As measured, Ge (interstitial diffusion, for Fe) is found to have an activation energy of diffusion of 1.1 eV.
As measured, Si (float-zone Si, K implanted at 50 keV at room temperature, for K, 773 to 1073 K) is found to have an activation energy of diffusion of 0.8 eV.
As measured, InAs (F-43m, zincblende, for Sn) is found to have an activation energy of diffusion of 1.17 eV.
As measured, Ag (vacancy mechanism, for He, 775 to 1075 K) is found to have an activation energy of diffusion of 1.5 eV.